Measured properties

| formula | unit cell, experimental |
|---|---|
| Co2Ti (α cF24) | a = 6.7 Å |
| (NH4)2HgNi(NO2)6 (J2_1 or related) | a = 10.46 Å |
| CaSi2 (I41/amd, tetragonal) | a = 4.283 Å, c = 13.52 Å |
| U3Si2 (ε, tetragonal) | a = 7.33 Å, c = 3.9 Å |
| (Cs5KCl)2Cs5Ga15Ge9Se48 (tetragonal) | a = 14.331 Å, c = 27.797 Å |
| Ti (Im-3m, β, bcc, 1193 K) | a = 3.311 Å |
| PbSeO3 (molybdomenite) | a = 6.86 Å, b = 5.48 Å, c = 4.5 Å |
| MnSb (P63/mmc, NiAs type) | a = 4.12 Å, c = 5.784 Å |
| TlClO4 (F-43m, cubic, high-temperature phase, above 266 C) | a = 7.72 Å |
| Ca2SiO4 (powder, γ) | c = 6.78 Å |
| U2Mo (I4/mmm, γ, C11b) | a = 3.427 Å, c = 9.834 Å |
| NbO2 (I41/a, low-temperature tetragonal) | c = 5.982 Å |
| PbO2 (Fm-3m, fluorite) | a = 5.349 Å |
| MnTe (P63/mmc, NiAs type) | a = 4.132 Å, c = 6.712 Å |
| Na2Sr2Al2(PO4)F9 (bøggildite, monoclinic) | a = 5.251 Å |
| SiO2 (Fd-3m, β-cristobalite, 563 K) | a = 7.13 Å |
| LaBa2Cu3O7 (nominal O7) | a = 3.856 Å, b = 3.906 Å, c = 11.783 Å |
| CeC2 (Fm-3m, β, cubic KCN type, high-temperature phase) | a = 5.939 Å |
| HfB2 (hexagonal) | a = 3.141 Å |
| LiTa3O8 (H (high-temperature)) | a = 16.705 Å, b = 3.836 Å, c = 8.928 Å |
| CuAl6(PO4)4(OH)8(H2O)4 (turquoise) | a = 7.41 Å, b = 7.633 Å, c = 9.904 Å |
| TiSe2 (octahedral) | a = 3.535 Å, c = 6.004 Å |
| V0.985Al0.015O2 (T (triclinic), 173 K) | a = 9.065 Å, b = 5.749 Å, c = 4.521 Å |
| KFeF4 (orthorhombic, 298 K) | b = 7.59 Å |
| Na6Pb4(SO4)6F2 (P63cm, apatite) | a = 9.63 Å, c = 7.11 Å |
| SiO2 (P42/mnm, stishovite, 296 K) | a = 4.178 Å |
| Ba7.95Ga15.97Sn30.03 (I-43m, type-VIII clathrate, p-type, Ga flux, 300 K) | a = 11.589 Å |
| Ag3AsS3 (proustite, rhombohedral) | a = 10.816 Å, c = 8.695 Å |
| SrO (Fm-3m) | a = 5.133 Å |
| Mn0.945Rh0.055 (γ-Mn (fct), quenched from 900-1200 °C; face-centred tetragonal cell, c/a 1.018) | a = 3.743 Å |
| BaSi2 (orthorhombic BaSi2 type) | a = 8.91 Å |
| La0.8Ba1.2GaO3.9 (orthorhombic) | a = 10.066 Å, b = 7.342 Å, c = 5.943 Å |